Measured properties

Mg0.781Co0.1315Mn0.0875SiO3 (orthopyroxene, synthetic, composition from site occupancies) by measurement -> unit cell a = 18.25 Å, b = 8.84 Å, c = 5.2 Å
H2O (ice, hexagonal) by measurement -> unit cell a = 4.5 Å, c = 7.34 Å
MnCl2(H2O)4 by measurement -> unit cell a = 11.19 Å, b = 9.53 Å, c = 6.2 Å
Cs11(WO3)5F11(H2O)5 (cubic) by measurement -> unit cell a = 12.65 Å
Zn0.97Co0.02In0.01O (P63mc, film, wurtzite, nominal composition, sprayed nanofilm) by measurement -> unit cell c = 5.18 Å
BaMo0.5Co0.5O3 (perovskite, cubic or pseudocubic cell) by measurement -> unit cell a = 4.04 Å
NaK2FeF6 (cubic) by measurement -> unit cell a = 8.32 Å
Ba6Y2Al4O15 (monoclinic) by measurement -> unit cell c = 7.83 Å
Gd2(SO3)3(H2O)3 (triclinic) by measurement -> unit cell a = 9.53 Å, b = 8.77 Å, c = 6.6 Å
KAl2(AlSi3O10)(OH)2 (muscovite) by measurement -> unit cell a = 5.17 Å, b = 8.94 Å, c = 20.01 Å
Al2O3 (δ, orthorhombic) by measurement -> unit cell b = 12.75 Å
Fe0.977Ti0.023 (Im-3m, bcc (A2)) by measurement -> unit cell a = 2.87 Å